Measured properties

| formula | superconducting temperature [K], experimental |
|---|---|
| HgBa2CuO4 (1201, midpoint, as synthesised) | 84 |
| Sm1.2Mo6Se8 (Chevrel phase, upper end of transition width, zero pressure) | 6.83 |
| In0.90Tl0.10 (fct) | 3.28 |
| Nb0.511Zr0.430Ta0.059 (bcc) | 10.4 |